Ti (at 600 nm) | measured | reflectance 57.9 %
Mn3O4 (I41/amd, hausmannite, visible light) | measured | reflectance 17 %
Ir (at 193 nm) | measured | reflectance 40 %
Cu (film, at 10000 nm, freshly evaporated mirror coating) | measured | reflectance 98.9 %
Cr (film, at 600 nm) | measured | reflectance 64.6 %
Cu9Fe9S16 (P-42m, at 540 nm, mooihoekite) | measured | reflectance 35.2 %
Os (at 400 nm, electropolished) | measured | reflectance 64.7 %
Rh (at 413 nm) | measured | reflectance 75.3 %
SiO2 (at 10600 nm, 298 K) | measured | reflectance 20 %
Cu3BiS3 (P212121, at 400 nm, wittichenite, R1, minimum polarisation) | measured | reflectance 35 %
Zr (at 650 nm, 1298 K) | measured | reflectance 51 %
FeO(OH) (Cmc21, at 470 nm, lepidocrocite, γ, minimum over polarisation) | measured | reflectance 11.9 %
FeAs2 (at 625 nm, löllingite, in air, unpolarised, mean over grains, natural mineral) | measured | reflectance 52.7 %
Fe (at 9000 nm, polished, near-normal incidence) | measured | reflectance 94 %
Mo (at 1500 nm, polished, arc melted, relative to magnesium carbonate, 9° incidence, 298 K) | measured | reflectance 80 %
PdNiAs (at 700 nm, majakite) | measured | reflectance 58.5 %